Reported measurements

Task: give the experimental result for MoO3 (298 K).
Answer: formation enthalpy -745.2 kJ/mol

Task: give the experimental result for B4C.
Answer: formation enthalpy -72 kJ/mol

Q: What formation enthalpy has been measured for PbI2 (298 K)?
A: -175 kJ/mol.

Q: What formation enthalpy has been measured for InCl (α, 298 K)?
A: -186.19 kJ/mol.

Task: give the experimental result for Mg5Al2Si3O10(OH)8 (clinochlore, 298.15 K).
Answer: formation enthalpy -8919 kJ/mol

Task: give the experimental result for ZrSiO4 (298 K).
Answer: formation enthalpy -2022.1 kJ/mol

Q: What formation enthalpy has been measured for (NH4)2Cr2O7 (298.15 K)?
A: -1806.7 kJ/mol.

Q: What formation enthalpy has been measured for YC2 (tetragonal, 298 K)?
A: -113 kJ/mol.